Reported measurements

- BeO (approximate): Debye temperature (experimental) 1173 K
- Ti0.6899Nb0.3046Mn0.0055 (Im-3m, bcc, beta-annealed and quenched, calorimetric): Debye temperature (experimental) 226 K
- Mg33.5Zn40Ga26.5 (Frank-Kasper-type quasicrystal, calorimetric): Debye temperature (experimental) 353 K
- MgAl2O4 (elastic, 500 K): Debye temperature (experimental) 854 K
- MnS (Fm-3m, NaCl type, diffraction, 298 K): Debye temperature (experimental) 299 K
- KCl (from room-temperature elastic constants, elastic, 298 K): Debye temperature (experimental) 227 K
- Fe0.9862W0.0138 (minor C, Si, Mn, 0.27% Ni impurities, elastic, 298 K): Debye temperature (experimental) 458 K
- MoC: Debye temperature (experimental) 620 K
- Th (Fm-3m, fcc): Debye temperature (experimental) 170 K
- Au (fitted to entropy at T, calorimetric, 120 K): Debye temperature (experimental) 173 K
- Zr2Rh (calorimetric): Debye temperature (experimental) 188 K
- Mo0.298Re0.288Ru0.361Pd0.010Pt0.043 (P63/mmc, hcp, calorimetric): Debye temperature (experimental) 369 K